Reported measurements

composition	isomer shift (lab-measured) [mm/s]
FeCrO3 (R-3c, polycrystal, corundum, relative to natural iron, doublet component, for Fe, 300 K)	0.26
FeSO4(H2O)7 (against 310 stainless steel, for Fe, 298 K)	1.4
FeOOH (Pnma, powder, goethite, centre shift, relative to Rh, for Fe, 80 K)	0.362
Ir (dilute 57Co/57Fe impurity in host, against iron metal at room temperature, for Fe)	0.215